Values from experiment

composition & method & bond length [Å] \\
\hline
RbAl(NH2)4 (P4/n, for Al-N) & experiment & 1.8 \\
Mn2GeO4 (Pbam, delta, Sr2PbO4 type, average over six oxygens of distorted trigonal prism, for Mn-O) & experiment & 2.2 \\
Ba2As6O11 (average As-O distance, for As-O) & experiment & 1.8 \\
FeTe2 (Pnnm, frohbergite, marcasite type, within Te2 group, for Te-Te) & experiment & 2.9 \\
TiO2 (Pbca, brookite, for Ti-O) & experiment & 1.9 \\
SbBr3 (short bonds, for Sb-Br) & experiment & 2.5 \\